| formula | unit cell, experimental |
|---|---|
| MnSm3GaS7 (P63) | a = 9.8 Å, c = 6.07 Å |
| EuCu6.5In6.5 (Fm-3c, NaZn13 type) | a = 12.581 Å |
| Au0.246Zn0.754 (γ2, cubic, cubic cell with 32 atoms, structure probable) | a = 7.9 Å |
| Ti2Rh | a = 3.078 Å, c = 9.882 Å |
| PbSO4 (oP24) | a = 8.48 Å |
| SrMg(CO3)2 (hexagonal axes) | a = 4.905 Å, c = 16.44 Å |
| UAlNi (P-62m, Fe2P type) | c = 4.088 Å |
| Ba2AgF6 (I422, Bi2NbO5F type) | a = 4.321 Å, c = 17.61 Å |
| (NH4)2PdCl4 (tetragonal) | a = 7.212 Å, c = 4.245 Å |
| W3O (Pm-3n, A15) | a = 5.04 Å |
| Na2CaMg5Si8O22(OH)2 (richterite) | a = 9.892 Å, b = 17.958 Å, c = 5.263 Å |
| Bi2Te3 (R-3m, tellurobismuthite, hexagonal axes) | a = 4.383 Å, c = 30.487 Å |
| H2O (P63/mmc, hexagonal ice) | a = 4.519 Å, c = 7.362 Å |
| PuNi5 (CaZn5 type, Ni-rich) | a = 4.861 Å, c = 3.982 Å |
| ZnGa2Te4 (low-temperature tetragonal modification, annealed at 320 C for 300 h) | a = 5.937 Å, c = 11.87 Å |
| SrCoO3 (Pm-3m, cubic perovskite) | a = 3.855 Å |
| Cu2(OH)3Cl (botallackite type) | c = 5.726 Å |
| Mn (β, cubic, 20 atoms per cell) | a = 6.29 Å |
| CdP2 (tetragonal) | a = 5.28 Å, c = 19.7 Å |
| Cr3O (cP8) | a = 4.54 Å |
| ErCl3 | a = 6.81 Å, b = 11.79 Å, c = 6.39 Å |
| Cu3AsSe3 (mgriite) | a = 5.53 Å |
| UPt2 (distorted Ni2In type) | a = 5.6 Å, b = 9.68 Å, c = 4.12 Å |
| ZrC0.97 (Fm-3m, B1) | a = 4.698 Å |